Reported measurements

formula	unit cell (experimental)
Pb2CoTeO6 (cubic)	a = 8.014 Å
PbS (cubic, 298 K)	a = 5.93 Å
MnIn0.4Cr1.6S4 (Fd-3m, spinel)	a = 10.227 Å
Na21MgCl3(SO4)10 (d'ansite)	a = 15.9 Å
Ni0.546Fe0.154Rh0.3 (Fm-3m, polycrystal, fcc)	a = 3.64 Å
NaMgF3 (neighborite, orthorhombic perovskite)	a = 5.363 Å, b = 7.676 Å, c = 5.503 Å
ThB76 (cubic)	a = 23.518 Å
NaTiS2 (R-3m, α-NaFeO2 type, hexagonal axes)	c = 20.6 Å